Q: What density has been measured for Ag2Se?
A: 8.19 g/cm³.

Q: What density has been measured for NpN?
A: 14.191 g/cm³.

Task: give the experimental result for CaSiO3 (P21/c, β' (para-wollastonite)).
Answer: density 2.92 g/cm³

Task: give the experimental result for Al3Nb (I4/mmm, DO22, approximate).
Answer: density 4.5 g/cm³

Task: give the experimental result for Cr5S6.
Answer: density 4.26 g/cm³

Q: What density has been measured for Pb2O(SO4) (C2/m, lanarkite)?
A: 7 g/cm³.

Q: What density has been measured for Al(OH)3 (gibbsite)?
A: 2.38 g/cm³.

Task: give the experimental result for NaSb (P21/c).
Answer: density 4.03 g/cm³

Task: give the experimental result for SiC (hexagonal, specific gravity).
Answer: density 3.17 g/cm³

Q: What density has been measured for KMg3AlSi3O9.9(OH)0.16F1.84 (C2/m, fluorophlogopite 1M, from X-ray cell)?
A: 2.875 g/cm³.

Task: give the experimental result for C (diamond, CVD).
Answer: density 3.5 g/cm³

Task: give the experimental result for Na2Ge2Se5 (orthorhombic, first modification).
Answer: density 4.071 g/cm³

Q: What density has been measured for Fe?
A: 7.877 g/cm³.

Task: give the experimental result for Bi3GaSb2O11 (cubic, calculated from X-ray cell).
Answer: density 8.67 g/cm³

Task: give the experimental result for Na2SO4(H2O)10 (given as specific gravity).
Answer: density 1.464 g/cm³

Q: What density has been measured for (NH4)2B4O7(H2O)4 (293 K)?
A: 1.58 g/cm³.

Task: give the experimental result for Si.
Answer: density 2.325 g/cm³

Q: What density has been measured for CaMg(CO3)2 (dolomite, from specific gravity)?
A: 2.85 g/cm³.

Q: What density has been measured for Os (hexagonal)?
A: 22.61 g/cm³.

Q: What density has been measured for Pt (Fm-3m, fcc, from unit cell)?
A: 21.458 g/cm³.

Task: give the experimental result for Mg(OH)2 (P-3m1, brucite, specific gravity of natural mineral).
Answer: density 2.4 g/cm³

Task: give the experimental result for Mn3Al2Ge3O12 (Ia-3d, garnet).
Answer: density 4.984 g/cm³

Q: What density has been measured for CsBr (220 K)?
A: 4.482 g/cm³.

Q: What density has been measured for LiYO2?
A: 4.12 g/cm³.